Measured properties

Experiment gives Ho2O3 (includes estimated low-temperature extrapolation, 298.15 K) a standard entropy of 38 cal/(mol K).
Experiments find that EuCl3 (S(298.15 K) - S(0), 298.15 K) has a standard entropy of 34 cal/(mol K).